Experimental results

Task: give the experimental result for CuAl6(PO4)4(OH)8(H2O)4 (turquoise, triclinic).
Answer: unit cell b = 7.633 Å

Task: give the experimental result for ThSn3 (Pm-3m, powder, L12, 298 K).
Answer: unit cell a = 4.718 Å

Task: give the experimental result for Cr2GeC (211 MAX phase).
Answer: unit cell a = 2.95 Å, c = 12.08 Å

Task: give the experimental result for Pb0.65Mn2.85Ga3S8 (hexagonal).
Answer: unit cell a = 16.804 Å, c = 3.717 Å

Q: What unit cell has been measured for Ga (orthorhombic)?
A: a = 4.506 Å, c = 7.642 Å.

Task: give the experimental result for LaAlO3 (E2_1 (perovskite type), listed as cubic).
Answer: unit cell a = 3.79 Å

Task: give the experimental result for Nd1.11Fe4B4 (Fe-B sublattice subcell of composite structure, 298 K).
Answer: unit cell c = 3.896 Å

Q: What unit cell has been measured for KMg3AlSi3O10(OH)2 (powder, biotite)?
A: a = 5.314 Å, b = 9.204 Å, c = 10.311 Å.

Q: What unit cell has been measured for Zn2Ti18S32 (cubic face-centered)?
A: a = 9.843 Å.

Q: What unit cell has been measured for CrSbO4 (P42/mnm, rutile)?
A: a = 4.57 Å, c = 3.042 Å.

Q: What unit cell has been measured for GeTe (Fm-3m, β, cubic)?
A: a = 6.012 Å.

Task: give the experimental result for Al(OH)3 (monoclinic).
Answer: unit cell a = 8.641 Å, b = 5.07 Å, c = 9.719 Å

Task: give the experimental result for ZrMn2 (P63/mmc).
Answer: unit cell a = 5.035 Å

Q: What unit cell has been measured for Cu0.60V2O5?
A: a = 15.25 Å, b = 3.624 Å, c = 10.205 Å.

Task: give the experimental result for Pb3(PO4)2 (monoclinic, 298 K).
Answer: unit cell a = 13.806 Å, b = 5.695 Å, c = 9.427 Å

Task: give the experimental result for BaTi0.95Ge0.05O3 (P4mm, ceramic, tetragonal perovskite).
Answer: unit cell a = 3.994 Å, c = 4.036 Å